| compound | Young's modulus [GPa], measured |
|---|---|
| H2O (ice) | 9.1 |